composition, source, linear thermal expansion coefficient [10⁻⁶/K]
"Al (approximate, 293 K)", measured, 23
"CdGa2Se4 (along a, 300 to 873 K)", measured, 14
"Cr (body centered cubic, 298 to 1273 K)", measured, 11
Mn2.05Co0.45Cu0.5O4 (spinel), measured, 8.5
"CuFe2O4 (spinel, mean value)", measured, 11.2
"Al2O3 (ceramic, α, polycrystalline fiber, 323 to 673 K)", measured, 7.3
"Au0.9Pt0.1 (well-annealed alloy, provisional values, 293 K)", measured, 11.8
"LiMgPO4 (ceramic, tape sintered at 950 C)", measured, 10.5
CaO (301 to 528 K), measured, 12
Li (200 K), measured, 39.3
"Cd (hexagonal, along c, 273 K)", measured, 49
ZnS (α (hexagonal)), measured, 5.94